Measured properties

Experiments find that Si (single effective value) has a hole mass of 0.59 m_e.
Experiments find that Ge (from valence band parameters A, B, C, heavy holes) has a hole mass of 0.347 m_e.
Experiment gives Ge (split-off band, curvature mass, 298 K) a hole mass of 0.08 m_e.
Experiment gives PbTe (1e+19 carriers per cm³, density-of-states, per valley (4 valleys), p-type, 300 K) a hole mass of 0.15 m_e.
Experiment gives CdInSe2 (tetragonal (β)) a hole mass of 0.23 m_e.
Experiment gives CdS (in the basal plane, 4.2 K) a hole mass of 0.7 m_e.
Experiment gives TlFeTe2 (derived from transport data) a hole mass of 0.074 m_e.
Experiment gives GaN (averaged hole mass) a hole mass of 0.6 m_e.
Experiments find that Ge (Fd-3m, diamond, light holes, 4 K) has a hole mass of 0.0429 m_e.
Experiments find that GaAs (heavy holes) has a hole mass of 0.5 m_e.
Experiment gives Ge (cyclotron mass, p-type, 1e14 acceptors/cm3, light holes, 4 K) a hole mass of 0.04 m_e.
Experiments find that PbS (density-of-states, p-type, 300 K) has a hole mass of 0.44 m_e.
Experiments find that InP (cubic (Td), heavy holes) has a hole mass of 0.6 m_e.
Experiments find that InSb (F-43m, zinc blende, light holes, 300 K) has a hole mass of 0.016 m_e.
Experiment gives ZnTe (from low-temperature measurements) a hole mass of 0.6 m_e.
Experiment gives Ge (conductivity mass, light holes, 4 K) a hole mass of 0.0437 m_e.
Experiments find that InAs (F-43m, zincblende, along [100], light holes) has a hole mass of 0.03 m_e.
Experiments find that GaSb (F-43m, zincblende, along [100], heavy holes) has a hole mass of 0.25 m_e.
Experiments find that Si (Fd-3m, diamond, heavy holes) has a hole mass of 0.46 m_e.
Experiments find that GaSb (F-43m, zincblende, B parallel to [110], heavy holes, 30 K) has a hole mass of 0.36 m_e.